compound & method & core-level binding energy [eV] \\
\hline
W (5p1/2, for W) & experiment & 44 \\
CaZrO3 (3s, C1s at 285.0 eV, for Ca) & experiment & 43.6 \\
Hf2FeH4 (2p3/2, relative to Fermi level, for Fe) & experiment & 707 \\
K2SnF6 (3d5/2, C 1s read at 287.4 eV, for Sn) & experiment & 487.8 \\
ZnSe (3d, for Se) & experiment & 54.7 \\
Mg2Cu (1s, for Mg) & experiment & 1302.6 \\
CuO (film, 2p3/2, 0.5 nm layer buried under NiO on Si, for Cu) & experiment & 934.6 \\
Na3PdF6 (3d3/2, for Pd) & experiment & 343.5 \\
Nd2(SO4)3(H2O)8 (3d3/2, relative to vacuum level, for Nd) & experiment & 1012.7 \\
YBa2Cu3O6.05 (tetragonal, 4p, relative to Fermi level, for Y) & experiment & 24.5 \\
MoS2 (film, 2p1/2, on epitaxial graphene/SiC, for S) & experiment & 164 \\
GaAs ((110) face, 3d, relative to valence band maximum, not corrected for surface shift, for Ga) & experiment & 18.78 \\